Laboratory data

## LiAlSi2O6 (α-spodumene)
Measured results
density: 3.2 g/cm³

## Al2O3 (theoretical (pore-free) density)
Measured results
density: 3.99 g/cm³

## NiAs2 (pararammelsbergite, 300 K)
Measured results
density: 7.244 g/cm³

## Na2SO4 (thenardite, specific gravity of mineral)
Measured results
density: 2.7 g/cm³

## MgO (cubic)
Measured results
density: 3.57 g/cm³

## Na2ZnCl4(H2O)3 (P31m, hexagonal)
Measured results
density: 2.06 g/cm³

## CeO2 (Fm-3m, fluorite)
Measured results
density: 7.3 g/cm³

## Ca4Al2MgSi3O14 (melilite)
Measured results
density: 2.95 g/cm³

## Ti4AlN3 (hexagonal, calculated from lattice parameters)
Measured results
density: 4.77 g/cm³

## SiO2 (quartz, specific gravity, rounded)
Measured results
density: 2.6 g/cm³

## VC (NaCl type, theoretical (from lattice))
Measured results
density: 5.81 g/cm³

## LiSr4(BN2)3 (cubic)
Measured results
density: 3.797 g/cm³

## Mg2.21Fe0.57Ca0.30Al1.80Cr0.12Si3O12 (garnet, 298 K)
Measured results
density: 3.705 g/cm³

## Ac2O3
Measured results
density: 9.19 g/cm³

## La (Fm-3m, β (fcc, A1), phase stable above 310 C)
Measured results
density: 6.19 g/cm³

## H2O (amorphous, high-density amorphous ice (HDA))
Measured results
density: 1.17 g/cm³

## CdS (hexagonal, class 6mm)
Measured results
density: 4.82 g/cm³

## Cu6.084Pd78.416Si15.5 (amorphous)
Measured results
density: 10.54 g/cm³

## MgAl2O4 (Fd-3m, spinel, specific gravity of mineral)
Measured results
density: 3.58 g/cm³

## CoO (Fm-3m, halite, calculated from molar volume)
Measured results
density: 6.45 g/cm³

## SrNi0.5W0.5O3 (perovskite, from unit-cell volume)
Measured results
density: 6.981 g/cm³

## Bi0.34Pb0.66Sc0.34Ti0.66O3 (tetragonal perovskite)
Measured results
density: 7.5 g/cm³

## SiO2 (quartz)
Measured results
density: 2.653 g/cm³

## Bi (native bismuth)
Measured results
density: 9.8 g/cm³

## CaAl2O4 (P21/c, monoclinic)
Measured results
density: 2.95 g/cm³

## Na2Ca2(Al2Si3O10)3(H2O)8 (C2, mesolite, approximate)
Measured results
density: 2.26 g/cm³

## (NH4)2Sb2(SO4)4 (277 K)
Measured results
density: 3.0948 g/cm³

## Be3Al2Si6O18 (beryl, aquamarine)
Measured results
density: 2.69 g/cm³

## SiO2 (α-tridymite (hexagonal, high-temperature form), high-temperature form, stable 870-1470 C)
Measured results
density: 2.23 g/cm³

## NiAs (P63/mmc, niccolite)
Measured results
density: 8 g/cm³

## AgI (iodargyrite)
Measured results
density: 5.684 g/cm³

## CaSO4(H2O)2 (selenite (gypsum))
Measured results
density: 2.32 g/cm³